Experimental results

Q: What shear modulus has been measured for Ti (298 K)?
A: 41.1 GPa.

Q: What shear modulus has been measured for Lu2O3 (Ia-3, polycrystal, Mn2O3 type, 96% dense, 293 K)?
A: 69.31 GPa.

Task: give the experimental result for NbC0.99 (used for 600 C calculation).
Answer: shear modulus 189 GPa

Q: What shear modulus has been measured for Pd (soft)?
A: 52 GPa.

Q: What shear modulus has been measured for Mg (220 K)?
A: 18.1 GPa.

Task: give the experimental result for CaO (600 K).
Answer: shear modulus 76.22 GPa

Q: What shear modulus has been measured for W (polycrystal)?
A: 153 GPa.

Task: give the experimental result for Be (0 K).
Answer: shear modulus 156.9 GPa